Q: What unit cell has been measured for LaRu1.4Sn4.6 (cubic, approximate composition)?
A: a = 9.772 Å.

Task: give the experimental result for Rb2PbCl6 (Fm-3m, K2PtCl6 type).
Answer: unit cell a = 10.215 Å

Q: What unit cell has been measured for CrSc2C3?
A: a = 14.111 Å, b = 5.809 Å, c = 3.271 Å.

Q: What unit cell has been measured for TiSi2 (C54)?
A: a = 8.268 Å, b = 4.8 Å, c = 8.552 Å.